Laboratory data

- InAs (F-43m, zinc blende, for Mg, 873 to 1173 K): diffusion prefactor D0 (experimental) 1.98e-06 cm²/s
- SiO2 (quartz, for Li, along c): diffusion prefactor D0 (experimental) 0.0069 cm²/s
- Fe2SiO4 (olivine, M1 site, low-temperature region, for Mg, 1273 to 1398 K): diffusion prefactor D0 (experimental) 7.6e-07 cm²/s
- Si (for B, 1173 to 1473 K): diffusion prefactor D0 (experimental) 2.6 cm²/s
- CuZn (β, disordered, 45.65-48.1 at.% Zn, for Sb, 771 to 867 K): diffusion prefactor D0 (experimental) 0.08 cm²/s
- ZrC (from carbide layer growth, for C, 2273 to 3073 K): diffusion prefactor D0 (experimental) 0.95 cm²/s
- Nb0.62U0.38 (interdiffusion, for Nb-U, 1423 to 1673 K): diffusion prefactor D0 (experimental) 0.15 cm²/s
- Cu (for Al): diffusion prefactor D0 (experimental) 0.07 cm²/s
- Fe (Im-3m, α, for C): diffusion prefactor D0 (experimental) 0.0081 cm²/s
- Si (intrinsic doping, inert ambient, for As, 1273 to 1573 K): diffusion prefactor D0 (experimental) 24 cm²/s
- Si (for Fe, 1273 to 1473 K): diffusion prefactor D0 (experimental) 0.0062 cm²/s
- Fe0.092V0.908 (polycrystal, 90 wt% V, for V, 1233 to 1466 K): diffusion prefactor D0 (experimental) 164 cm²/s
- Ge (vacancy-assisted, for Ge, 1073 K): diffusion prefactor D0 (experimental) 20 cm²/s
- SiO2 (amorphous, commercial silica glass, for Na, 846 to 1273 K): diffusion prefactor D0 (experimental) 0.034 cm²/s
- Si (intrinsic diffusion, low doping, for B): diffusion prefactor D0 (experimental) 0.76 cm²/s
- Cu (self-diffusion, for Cu): diffusion prefactor D0 (experimental) 0.2 cm²/s
- Ge (approximate, for Al, 1023 to 1123 K): diffusion prefactor D0 (experimental) 160 cm²/s
- Ag (for Ag, 700 to 1200 K): diffusion prefactor D0 (experimental) 0.81 cm²/s
- Th (polycrystal, β, for Mo, 1698 to 1873 K): diffusion prefactor D0 (experimental) 15 cm²/s
- Si (for C, 1273 to 1673 K): diffusion prefactor D0 (experimental) 2 cm²/s
- InAs (self-diffusion, for In): diffusion prefactor D0 (experimental) 600000 cm²/s
- Sn (body-centred tetragonal, for Sn, along c, 433 to 501 K): diffusion prefactor D0 (experimental) 7.7 cm²/s
- Fe (bcc, for Fe): diffusion prefactor D0 (experimental) 2 cm²/s
- Si (interstitial diffusion, intrinsic Si, for Ti, 873 to 1423 K): diffusion prefactor D0 (experimental) 0.12 cm²/s
- Ni (for Fe): diffusion prefactor D0 (experimental) 0.8 cm²/s
- U (γ, chemical diffusion, up to solubility limit, for Ce, 1073 to 1273 K): diffusion prefactor D0 (experimental) 3.9 cm²/s
- AgI (α, for Ag, 418 to 493 K): diffusion prefactor D0 (experimental) 0.00016 cm²/s
- U (β, chemical diffusion, for H, 971 to 1023 K): diffusion prefactor D0 (experimental) 0.00033 cm²/s
- Fe (Im-3m, polycrystal, δ, for Co, 1669 to 1773 K): diffusion prefactor D0 (experimental) 5.5 cm²/s
- GaAs (anomalous diffusion, for Be, 1153 to 1263 K): diffusion prefactor D0 (experimental) 7.3e-06 cm²/s
- UO2 (polycrystal, for Am, 1473 to 1773 K): diffusion prefactor D0 (experimental) 0.03 cm²/s
- Si (for Al): diffusion prefactor D0 (experimental) 10 cm²/s